## SN (P21/c, (SN)x polymer)
Experimental results
superconducting temperature: 0.3 K

## Ag0.16Zn0.84
Experimental results
superconducting temperature: 0.09 K

## RhBi4 (later samples variable, some not superconducting)
Experimental results
superconducting temperature: 2.75 K

## PdSi (B31)
Experimental results
superconducting temperature: 0.93 K

## YBa2Cu3O7 (Y123, single-domain crystal)
Experimental results
superconducting temperature: 90 K

## Hg (solid, isotopically enriched, average mass 203.4)
Experimental results
superconducting temperature: 4.146 K

## Mo0.25Re0.25Ru0.25Rh0.25 (hcp)
Experimental results
superconducting temperature: 2.5 K

## Bi2CaSr2Cu2O8 (nominal oxygen content, optimum Tc)
Experimental results
superconducting temperature: 92 K

## LaC1.41 (I-43d, Pu2C3 type, highest in homogeneity range)
Experimental results
superconducting temperature: 11 K

## Ti0.84Mo0.16
Experimental results
superconducting temperature: 4.2 K

## FeTe0.8S0.2 (polycrystal, zero resistivity, after treatment in sake)
Experimental results
superconducting temperature: 7.1 K

## V3Si0.2Ge0.8 (Pm-3n, Cr3Si type)
Experimental results
superconducting temperature: 6.1 K

## Rh2Ga9 (Pc, Rh2Ga9 type)
Experimental results
superconducting temperature: 1.95 K

## YBa2Cu2.94Ga0.06O6.933 (orthorhombic 1-2-3, onset)
Experimental results
superconducting temperature: 87 K

## YBa2Cu4O8 (Y124, approximate)
Experimental results
superconducting temperature: 85 K

## Ba0.6K0.4Fe2As2
Experimental results
superconducting temperature: 35 K